LaPaO4 (Fm-3m, fluorite type) | lab-measured | unit cell a = 5.525 Å
Ba (Im-3m, bcc, average of several determinations, 298 K) | lab-measured | unit cell a = 5.023 Å
KIO3 (pseudocubic perovskite-like, pseudocubic cell) | lab-measured | unit cell a = 8.92 Å
Sr1.95Eu0.05FeMoO6 (I4/m, tetragonal double perovskite, 16.39% Fe/Mo antisite defects) | lab-measured | unit cell a = 5.574 Å, c = 7.898 Å
CaSiO3 (wollastonite 2M) | lab-measured | unit cell a = 15.409 Å, b = 7.322 Å, c = 7.063 Å
Pr6Ga3.33Se14 (hexagonal Ce6Al3.33S14 type) | lab-measured | unit cell a = 10.38 Å, c = 6.17 Å
HfTe5 | lab-measured | unit cell a = 3.964 Å, b = 14.443 Å, c = 13.684 Å
Na6Al32O51 (R-3m, β''-alumina, ideal composition, usually MgO-stabilised) | lab-measured | unit cell a = 5.59 Å
CoTa2O6 (trirutile) | lab-measured | unit cell a = 4.73 Å, c = 9.16 Å
Fe3GaAs (disordered hexagonal) | lab-measured | unit cell c = 5.04 Å
GdCu2Ge2 (I4/mmm, CeAl2Ga2 type) | lab-measured | unit cell a = 4.057 Å, c = 10.248 Å
NaNbO3 (tetragonal, 2x2x4 perovskite supercell, 833 K) | lab-measured | unit cell a = 7.866 Å, c = 15.76 Å
Pr (Im-3m, β, bcc, high-temperature phase, above 798 C) | lab-measured | unit cell a = 4.13 Å
Eu2O3 (monoclinic) | lab-measured | unit cell a = 14.11 Å, b = 3.602 Å, c = 8.808 Å
NaAlMn(SO4)3 (R-3, Fe2(SO4)3 type, rhombohedral) | lab-measured | unit cell a = 8.342 Å, c = 22.19 Å
PbAl3(AsO4)(SO4)(OH)6 (hidalgoite, rhombohedral, hexagonal setting) | lab-measured | unit cell a = 7.04 Å, c = 16.99 Å
FeCr (σ, near-equiatomic sigma phase, exact composition not stated; average of two studies) | lab-measured | unit cell a = 8.794 Å, c = 4.552 Å
ScN (face-centred cubic) | lab-measured | unit cell a = 4.496 Å
Ti7S12 (R-3m, 12R) | lab-measured | unit cell a = 3.418 Å
BaPbO3 (powder, orthorhombic perovskite, Ibmm setting, 300 K) | lab-measured | unit cell a = 6.068 Å, b = 6.034 Å, c = 8.521 Å
Ca4Al2(OH)12(CO3)(H2O)5 (monocarbonate, ordered, triclinic cell) | lab-measured | unit cell a = 5.775 Å, b = 8.469 Å, c = 9.923 Å
FeS2 (Pa-3, pyrite, natural crystal, trace As) | lab-measured | unit cell a = 5.419 Å
Ti0.66Al0.34N (Fm-3m, film, B1 NaCl type) | lab-measured | unit cell a = 4.25 Å
Pb10(PO4)4(SiO4)2 (P63/m, apatite) | lab-measured | unit cell a = 9.794 Å
Pb2Cu2(SO4)(SeO3)(OH)4 (munakataite) | lab-measured | unit cell c = 9.291 Å
Hg3Ga2Te6 (P-43m, 3x3x3 zincblende superstructure, 300 K) | lab-measured | unit cell a = 18.648 Å
Ba2Si3O8 (monoclinic) | lab-measured | unit cell a = 12.486 Å
Ca2Al(OH)6AlSiO2(OH)4(H2O)3 (R-3m, strätlingite) | lab-measured | unit cell a = 5.745 Å, c = 37.77 Å
Pb9Sb22S42 (P63, zinkenite) | lab-measured | unit cell a = 22.108 Å, c = 4.327 Å
NiTiO3 (E2_2 type (ilmenite)) | lab-measured | unit cell a = 5.05 Å, c = 13.85 Å
KCl (Fm-3m, NaCl type) | lab-measured | unit cell a = 6.27 Å
CoPt (tP4) | lab-measured | unit cell a = 3.806 Å